Values from experiment

compound & method & linear thermal expansion coefficient [10⁻⁶/K] \\
\hline
Mg2Al4Si5O18 (along c, 298 to 1073 K) & experiment & -1.1 \\
Al (mean from 70 F, 294 to 533 K) & experiment & 25.02 \\
C & experiment & 1 \\
YB4 (along a) & experiment & 7.6 \\
Pb & experiment & 27 \\
WC (hexagonal, in the basal plane, 293 to 1073 K) & experiment & 4.9 \\
Mo2C (293 to 1273 K) & experiment & 6.2 \\
Cu & experiment & 15.9 \\
CuGaSe2 (along a, 300 to 670 K) & experiment & 13.1 \\
Ne (solid, averaged over directions, 5 K) & experiment & 46 \\
B2O3 (amorphous) & experiment & 15.4 \\
Ga2O3 (β, above room temperature, relative to room temperature, along [001]) & experiment & 3.15 \\
Pr0.7Sr0.3Co0.2Mn0.8O3 (perovskite, temperature range not clearly stated) & experiment & 11.1 \\
Ti (β, 1600 K) & experiment & 13.5 \\
Mg (along c, 293 K) & experiment & 27 \\
Si3N4 (α, 298 to 1273 K) & experiment & 2.9 \\
ZnS & experiment & 7.4 \\
Sm2Zr2O7 & experiment & 11.5 \\
Al6Si2O13 (mullite, orthorhombic, along b) & experiment & 7 \\
Ni (273 to 1273 K) & experiment & 18 \\
CeN & experiment & 30 \\
Al (polycrystal, 99.5% pure, sand cast, 293 to 373 K) & experiment & 24 \\
Cu (1000 K) & experiment & 21.8 \\
W (573 K) & experiment & 4.28 \\